Reported measurements

As measured, MgO (Fm-3m) is found to have a breakdown field of 12 MV/cm.

As measured, SrTiO3 (film, 610 nm sputtered film on LSMO/STO) is found to have a breakdown field of 6.6 MV/cm.

As measured, SiO2 (amorphous, film) is found to have a breakdown field of 2 MV/cm.

Al6Si2O13 (ceramic, mullite, ceramic of density 2.80 g/cm3) was studied experimentally, and its breakdown field equals 0.098 MV/cm.